Experimental results

By experiment, one obtains for BaSO4 (powder, barite, natural) a density of 4.45 g/cm³.